Values from experiment

- Pu2Th (orthorhombic): Vickers hardness (measured) 180 kgf/mm²
- Co25Ni25Fe25Al7.5Cu17.5 (polycrystal, conventional ingot metallurgy, coarse-grained): Vickers hardness (measured) 129 kgf/mm²
- ZnMn3O7(H2O)3 (chalcophanite, natural mineral, 100 g load, perpendicular to cleavage): Vickers hardness (measured) 81 kgf/mm²
- Ir0.25Pt0.75 (annealed, nominal composition): Vickers hardness (measured) 240 kgf/mm²
- Cr7C3 (hexagonal): Vickers hardness (measured) 1600 kgf/mm²
- ZrB2: Vickers hardness (measured) 2254 kgf/mm²
- USn0.6Ni4.4 (microhardness): Vickers hardness (measured) 609 kgf/mm²
- PbF2 ((111) face, cubic): Vickers hardness (measured) 133 kgf/mm²